composition & method & longitudinal speed of sound [m/s] \\
\hline
WC & experiment & 6900 \\
Mg1.8Fe0.2SiO4 (Fd-3m, ringwoodite, hydrous sample, water content not in formula, along [110]) & experiment & 9330 \\
H2O (P63/mmc, ice Ih, 257 K) & experiment & 3840 \\
ReO3 (Pm-3m, ReO3 type, derived from measured elastic constants, along [100], 303 K) & experiment & 8780 \\
C (diamond) & experiment & 18000 \\
Mg (typical value) & experiment & 5800 \\
Bi0.96Pb0.04CuSe0.925Te0.075O (polycrystal, sample density 8.52 g/cm3, 300 K) & experiment & 3660 \\
SnSe (Pnma, α) & experiment & 2720 \\
Na (293 K) & experiment & 3310 \\
K0.8Na0.2NbO3 ([001]C-poled, along [001]) & experiment & 7700 \\
FeS2 (Pa-3, pyrite, average P-wave velocity of mineral) & experiment & 8000 \\
Zr & experiment & 4700 \\
ZnO (along c) & experiment & 6300 \\
Fe (Im-3m, bcc) & experiment & 5800 \\
Zn4Si2O7(OH)2(H2O) (hemimorphite, near a-b plane; along = direction cosines, along [0.029,-0.999,0.034], 298 K) & experiment & 6520 \\
Ga (along c) & experiment & 4550 \\
Si3N4 (amorphous, film, sputtered film, fitted to reflectance oscillations) & experiment & 8300 \\
Li (83 K) & experiment & 6030 \\
Al2O3 (ceramic, sintered, density 3.66 g/cm3, 295 K) & experiment & 9900 \\
Au (along [111]) & experiment & 3450 \\
Zn4Si2O7(OH)2(H2O) (hemimorphite, near a-b plane; along = direction cosines, along [-0.68,-0.732,0.049], 298 K) & experiment & 6030 \\
ZnO (thickness extensional mode) & experiment & 6400 \\
Zn4Si2O7(OH)2(H2O) (hemimorphite, near b-c plane; along = direction cosines, along [0.005,-0.508,0.862], 298 K) & experiment & 5510 \\
CaCO3 (R-3c, calcite, isotropic average, natural mineral) & experiment & 6660 \\